Reported measurements

formula & method & density [g/cm³] \\
\hline
CuFe6(PO4)4(OH)8(H2O)4 (P-1, chalcosiderite) & experiment & 3.22 \\
Si3N4 (P63/m, powder, β, X-ray density) & experiment & 3.196 \\
P (white phosphorus) & experiment & 1.83 \\
V8C7 (P4332, powder, ordered cubic V8C7, nanostructured powder after vacuum annealing at 900 K) & experiment & 5.62 \\
AsS (realgar, specific gravity of mineral) & experiment & 3.5 \\
KClO3 (monoclinic, 293 K) & experiment & 2.338 \\
CoO (cubic) & experiment & 6.43 \\
Ni0.903Sn0.097 (furnace-cooled from 1273 K, 293 K) & experiment & 8.89 \\
PbFe12O19 (P63/mmc, magnetoplumbite, 293 K) & experiment & 5.65 \\
Mo (initial density of shock samples) & experiment & 10.2 \\
W (specific gravity 60F/60F) & experiment & 19.3 \\
La6NiGe2S14 (hexagonal) & experiment & 4.626 \\
Se (hexagonal (grey)) & experiment & 4.8 \\
Sm3Fe5O12 (Ia-3d, garnet, theoretical density from lattice constant) & experiment & 6.235 \\
Zr (P63/mmc, hcp, theoretical density) & experiment & 6.5 \\
Zr & experiment & 6.54 \\
Nd2Se3 & experiment & 6.67 \\
Ti2Be17 & experiment & 2.46 \\
Mn(OH)2 & experiment & 3.3 \\
MgAl11BiO19 (P63/mmc, powder, magnetoplumbite, X-ray density) & experiment & 4.622 \\
NaAlSi3O8 (albite, specific gravity of mineral) & experiment & 2.6 \\
PbTaS3 (orthorhombic, X-ray density from lattice parameters) & experiment & 7.51 \\
TbI3 (hexagonal) & experiment & 5.2 \\
Ag2Te (cubic, form II, 523 K) & experiment & 7.986 \\
InAs (4 K) & experiment & 5.67 \\
Na3Li3Al2F12 (Ia-3d, cryolithionite, garnet type, calculated from X-ray cell) & experiment & 2.772 \\
PrN (cubic) & experiment & 7.49 \\
Cu2BaGeSe4 (trigonal, from X-ray cell) & experiment & 5.451 \\
Mn2SiO4 (Pnma, olivine, from X-ray cell) & experiment & 4.127 \\
NaB(CN)4 (cubic, calculated from X-ray cell) & experiment & 1.15 \\
PbCuBi11S18 (Pmc21, pekoite) & experiment & 6.8 \\
Cu2AgPbBi5S10 (C2/m, cupropavonite, calculated from X-ray cell) & experiment & 7.04 \\